Laboratory data

- NiAs2 (orthorhombic): unit cell (lab-measured) a = 5.772 Å, b = 5.834 Å, c = 11.421 Å